Table 6. Gap of some solids
Material	$E_g$ (eV)
RbGeBr3	2.74
TiOBr	1.65